Experimental results

Task: give the experimental result for Al2SiO5 (Pnma, at 589 nm, sillimanite, least principal value).
Answer: refractive index 1.654

Q: What refractive index has been measured for BaF2 (infrared optical material)?
A: 1.39.